Experimental results

Measurements on PbTiO3 (tetragonal perovskite, 293 K) yield a unit cell of a = 3.903 Å, c = 4.154 Å.
By experiment, one obtains for LiB3O5 a unit cell of a = 8.447 Å, b = 7.379 Å, c = 5.136 Å.
Measurements on MgSO4(H2O)4 (leonhardtite) yield a unit cell of a = 5.922 Å, b = 13.604 Å, c = 7.905 Å.
Measurements on Fe2TiO4 (Fd-3m, ulvöspinel, inverse spinel, 298 K) yield a unit cell of a = 8.536 Å.
By experiment, one obtains for NaCaMn3Si5O14(OH) (marsturite, triclinic cell, chains parallel to [110]) a unit cell of a = 7.7 Å, c = 6.78 Å.
Measurements on KTa5O13 (orthorhombic) yield a unit cell of a = 5.653 Å, b = 10.708 Å, c = 16.799 Å.
Measurements on Tl2SiF6 (Fm-3m) yield a unit cell of a = 8.58 Å.
Measurements on In2O3 (R-3c, corundum type) yield a unit cell of a = 5.49 Å, c = 14.52 Å.
By experiment, one obtains for Pu3In (Pm-3m, Cu3Au type) a unit cell of a = 4.705 Å.
By experiment, one obtains for Tb2S3 (I-43d, γ, Th3P4-defect structure) a unit cell of a = 8.344 Å.
By experiment, one obtains for LaNi0.5Ti0.5O3 (perovskite, pseudocubic subcell, cube root of volume per formula unit) a unit cell of a = 3.93 Å.
Measurements on WO3 (β, setting Pcnb, 623 K) yield a unit cell of a = 7.331 Å, b = 7.573 Å, c = 7.74 Å.
By experiment, one obtains for B13P2 a unit cell of a = 5.984 Å, c = 11.85 Å.
Measurements on FeS2 (Pa-3, film, pyrite, nanocrystalline, sulfurized at 400 °C) yield a unit cell of a = 5.417 Å.
Measurements on PbPdF4 (I4/mcm, KBrF4 type) yield a unit cell of a = 5.873 Å, c = 10.833 Å.
Measurements on CsFeF4(H2O)2 (I2/a setting, 298 K) yield a unit cell of a = 9.066 Å, b = 6.731 Å, c = 10.272 Å.
Measurements on Pu2O3 (cubic) yield a unit cell of a = 11.03 Å.
Measurements on Ca2SiO4 (powder, α′, 973 K) yield a unit cell of b = 9.55 Å, c = 6.78 Å.
By experiment, one obtains for CoSe2 (Pa-3, pyrite) a unit cell of a = 5.861 Å.
Measurements on Mg3P2 (cI80) yield a unit cell of a = 12 Å.
Measurements on Mo3Si (Pm-3n, A15) yield a unit cell of a = 4.892 Å.
By experiment, one obtains for NaLaTi2O6 (perovskite, orthorhombic, Pnma setting) a unit cell of a = 5.476 Å, b = 7.777 Å, c = 5.481 Å.
By experiment, one obtains for Al3Cr5S12 (Fd-3m, powder, spinel) a unit cell of a = 9.893 Å.
By experiment, one obtains for TaFeTe4 (α, before annealing) a unit cell of c = 14.08 Å.